Measured properties

formula & method & isomer shift [mm/s] \\
\hline
Nb (dilute 57Fe impurity in host metal, relative to metallic iron, for Fe, 298 K) & experiment & -0.026 \\
GdCl3 (158Gd 79.5 keV line, against Gd metal, for Gd, 25 K) & experiment & 0.047 \\
SnF2 (relative to SnO2, for Sn) & experiment & 3.7 \\
AlFeF5(H2O)7 (Fe2+ in Fe(OH2)6 octahedra, relative to metallic iron at RT, for Fe, 76 K) & experiment & 1.337 \\
Fe2O3 (powder, maghemite, relative to alpha-Fe, natural maghemite in soil clay fraction, for Fe, 298 K) & experiment & 0.35 \\
Ca0.2Fe1.9Mg0.1Si3.6Al0.4O10(OH)2 (smectite, against Fe metal; octahedral Fe3+, 65% of area, for Fe, 298 K) & experiment & 0.37 \\
EuFe2Si2 (relative to 151Sm2O3 source, for Eu) & experiment & -0.7 \\
Ni0.53Fe2.43O4 (spinel, against Fe metal; octahedral Fe3+ sextet, for Fe, 87 K) & experiment & 0.41 \\
I2Cl6 (against ZnTe source, for I) & experiment & 3.5 \\
SnO2 (amorphous, relative to CaSnO3 at room temperature, for Sn, 300 K) & experiment & 0.13 \\
FeS2 (Pa-3, pyrite, relative to iron metal; pyrite grains in coal fraction, for Fe, 298 K) & experiment & 0.27 \\
Y3Al0.4Cr0.4Fe4.2O12 (Ia-3d, powder, garnet, against α-Fe at room temperature; octahedral (a) site, for Fe, 298 K) & experiment & 0.38 \\
SrFeO2.9 (tetragonally distorted perovskite, relative to source in Cu at room temperature; first of two Fe sites, for Fe, 4 K) & experiment & -0.26 \\
Cs2(AuBr2)(AuBr4) (powder, Au(I) site; reference stated as -1.276 mm/s shift relative to alpha-Fe, for Au, 16 K) & experiment & 0.4 \\
Pd2MnSb (polycrystal, against BaSnO3; dilute Sn probe, at most 2% substituted for Sb; air-cooled melt, for Sn, 298 K) & experiment & 1.45 \\
I2Cl4Br2 (against ZnTe source; first iodine site (I), for I) & experiment & 3.48 \\